Values from experiment

Nb3Au (maximum reported value) | lab-measured | superconducting temperature 12 K
Pt3Th7 | lab-measured | superconducting temperature 0.98 K
Tl1.8Ba2CuO6 (I4/mmm, tetragonal Tl-2201, oxygen content 6+delta; 880 C/3 h in 1 atm O2) | lab-measured | superconducting temperature 20 K
Zr (ω) | lab-measured | superconducting temperature 0.95 K